{"formula": "Fe (Im-3m, ferrite (α, bcc), derived from literature diffusion measurements, for C, 973 K)", "source": "experimental", "diffusion coefficient [cm²/s]": 8.7e-07}